Values from experiment

Ge (300 K) | experimental | heat capacity 23.2 J/(mol K)
TaC (294.5 K) | experimental | heat capacity 36.68 J/(mol K)
CaCO3 (R-3c, calcite, 298.15 K) | experimental | heat capacity 81.9 J/(mol K)
MnCO3 (298 K) | experimental | heat capacity 81.5 J/(mol K)
Mn (bcc, 293 K) | experimental | heat capacity 26.2 J/(mol K)
ZnSO4 (from polynomial fit against temperature, 298 K) | experimental | heat capacity 96.608 J/(mol K)
La (mean over temperature range, 273 to 373 K) | experimental | heat capacity 26 J/(mol K)
CdI2 (P-3m1, CdI2 type) | experimental | heat capacity 78.81 J/(mol K)
Ni (fcc, commercial purity, 293 K) | experimental | heat capacity 26.4 J/(mol K)
Li (from polynomial fit to data, 298.15 K) | experimental | heat capacity 25.293 J/(mol K)
P2S5 | experimental | heat capacity 148 J/(mol K)
Al2O3 (alumina) | experimental | heat capacity 81 J/(mol K)
Pt | experimental | heat capacity 25.61 J/(mol K)
Mn (α, 298 K) | experimental | heat capacity 26.33 J/(mol K)
Bi2Se3 (298.15 K) | experimental | heat capacity 132.6 J/(mol K)
Zr (P63/mmc, alpha, hcp, 298 K) | experimental | heat capacity 25.2 J/(mol K)